Measured properties

## Fe0.000447Cu0.999553 (Curie-Weiss fit at high temperature)
Experimental results
Curie-Weiss temperature: -10.4 K

## YMnSi (P4/nmm, PbFCl type)
Experimental results
Curie-Weiss temperature: 290 K

## ErRhSi (Pnma, TiNiSi type)
Experimental results
Curie-Weiss temperature: -3 K

## NpSb (approximate)
Experimental results
Curie-Weiss temperature: 150 K

## Dy (fit over 250-430 K)
Experimental results
Curie-Weiss temperature: 157 K

## TiBe1.95Cu0.05 (fit between 35 and 120 K)
Experimental results
Curie-Weiss temperature: -5.5 K

## NpIr2 (Fd-3m, cubic Laves phase (MgCu2 type))
Experimental results
Curie-Weiss temperature: -28 K

## HoFeSi3
Experimental results
Curie-Weiss temperature: 49 K

## FeSn (P6/mmm)
Experimental results
Curie-Weiss temperature: -158 K

## PuAs (Fm-3m, NaCl type)
Experimental results
Curie-Weiss temperature: 129 K

## NiF2 (tetragonal)
Experimental results
Curie-Weiss temperature: -116 K

## RbO2 (I4/mmm, CaC2 type, room-temperature phase)
Experimental results
Curie-Weiss temperature: -12 K

## EuPdSb (Pnma, TiNiSi type)
Experimental results
Curie-Weiss temperature: -35 K

## Na2NiAlF7
Experimental results
Curie-Weiss temperature: -24 K

## Rb2FeCl5(H2O) (Pnma)
Experimental results
Curie-Weiss temperature: -35 K

## TlFe4Sb12 (filled skutterudite)
Experimental results
Curie-Weiss temperature: 88.3 K

## Eu2SiO4 (powder, orthorhombic)
Experimental results
Curie-Weiss temperature: 7 K

## Mn0.25Zn0.75F2 (P42/mnm, rutile, Curie-Weiss fit 76-295 K)
Experimental results
Curie-Weiss temperature: -25.5 K

## YbNi3Al9 (R32, ErNi3Al9 type, Curie-Weiss fit above 80 K, along c)
Experimental results
Curie-Weiss temperature: 12 K

## Gd (P63/mmc, hcp, same parallel and perpendicular to c)
Experimental results
Curie-Weiss temperature: 317 K

## La0.65Ca0.35MnO3 (Curie-Weiss fit at 1610 Oe)
Experimental results
Curie-Weiss temperature: 225 K

## KMn0.94Ni0.06F3
Experimental results
Curie-Weiss temperature: -137 K

## Co2.5Al0.5O4 (spinel)
Experimental results
Curie-Weiss temperature: -40 K

## NiCr2O4 (spinel)
Experimental results
Curie-Weiss temperature: -570 K